Measured properties

- Nb2N (Co2N type, 298 K): formation enthalpy (measured) -59.4 kcal/mol
- BaMoO4 (298 K): formation enthalpy (measured) -373.8 kcal/mol